Laboratory data

composition, source, Vickers hardness [kgf/mm²]
Cr2N, lab-measured, 1100